Researchers measured RbFeCl3 (9R, to 6H, 973 K) and found that its transition pressure is 20 kbar.
When ZnO (to NaCl structure, 298 K) is measured, the transition pressure is 80 kbar.
When MnGeO3 (pyroxene, to ilmenite structure, approximate, 973 K) is measured, the transition pressure is 28 kbar.
Researchers measured Si (shock stress, listed as second transition, no first transition observed, along [100]) and found that its transition pressure is 140 kbar.
When CsMnCl3 (CsMnCl3-II, hexagonal, to cubic CsMnCl3-III; pressure rises with temperature) is measured, the transition pressure is 27 kbar.
Researchers measured Ni2SiO4 (Pnma, olivine, to spinel, at 1000 C, 1273 K) and found that its transition pressure is 31 kbar.
Researchers measured Cs (Im-3m, bcc, to fcc (Cs II), 298 K) and found that its transition pressure is 23 kbar.
When SmS (semiconducting, to intermediate valence phase, 60 K) is measured, the transition pressure is 11 kbar.
Researchers measured H2O (P41212, ice III, to ice V, 256 K) and found that its transition pressure is 3.46 kbar.
When Fe (α, to high-pressure phase, labelled γ in source, 293 K) is measured, the transition pressure is 133 kbar.
Researchers measured CdTe (F-43m, zincblende, to NaCl structure) and found that its transition pressure is 33 kbar.
Researchers measured La0.175Nd0.525Ca0.3MnO3 (O'-orthorhombic perovskite, to O-orthorhombic, 16O sample) and found that its transition pressure is 1.5 kbar.
When CaO (Fm-3m, rock salt, to CsCl structure, 298 K) is measured, the transition pressure is 650 kbar.
Researchers measured Cs (Fm-3m, fcc, to isostructural collapsed fcc phase) and found that its transition pressure is 42.5 kbar.
Researchers measured RbCl (298 K) and found that its transition pressure is 4.9 kbar.
When SmTe (Fm-3m, Fm3m, to Pm3m structure) is measured, the transition pressure is 110 kbar.